composition	Néel temperature (experimental) [K]
LiCrO2 (powder)	61
UCu3.3Ga1.7 (P6/mmm, CaCu5 type)	17